Measured properties

[lab-measured] Zr(PO4)(H2PO4)(H2O)2 (γ): unit cell = a = 5.386 Å, b = 6.636 Å, c = 12.403 Å
[lab-measured] Bi2Sr2Ca4Cu5O14 (film, Bi-2245): unit cell = c = 50 Å
[lab-measured] Bi2Mo3O12: unit cell = a = 7.67 Å, b = 11.548 Å, c = 12.009 Å
[lab-measured] Cu3Si (P-3m1, trigonal P-3m1): unit cell = a = 4.052 Å, c = 7.321 Å
[lab-measured] Eu (Im-3m, bcc): unit cell = a = 4.61 Å
[lab-measured] Nb3Sn (Pm-3n, A15, 298 K): unit cell = a = 5.293 Å
[lab-measured] YBa2(Cu0.91Fe0.09)3O7.1 (tetragonal, slow cooled in oxygen, superconducting): unit cell = a = 3.874 Å, c = 11.7 Å
[lab-measured] H1.25Al11O17.125 (P63/mmc, β-alumina, prepared from NH4 form): unit cell = c = 22.65 Å
[lab-measured] Ca3Si2O7 (rankinite): unit cell = a = 10.55 Å, b = 8.88 Å, c = 7.85 Å
[lab-measured] DyCl3 (AlCl3 type, 298 K): unit cell = a = 6.91 Å, b = 11.97 Å, c = 6.4 Å
[lab-measured] ZnTe (film, 3e+19 carriers per cm³, N-doped p-type epitaxial film, surface-normal, along [001]): unit cell = a = 6.102 Å
[lab-measured] Sr9N2Pb3 (Fm-3m, inverse perovskite, 2x2x2 supercell, nitrogen-deficient, partially ordered nitrogen): unit cell = a = 10.502 Å
[lab-measured] RbSeH (Fm-3m, NaCl type, 453 K): unit cell = a = 7.21 Å
[lab-measured] K2Ca2Al6Si6O24(H2O)10 (willhendersonite): unit cell = a = 9.2 Å, b = 9.18 Å, c = 9.49 Å
[lab-measured] TiO (fcc, 298 K): unit cell = a = 4.18 Å
[lab-measured] Na (Fm-3m, fcc, induced by plastic deformation at -253 C, 78 K): unit cell = a = 5.339 Å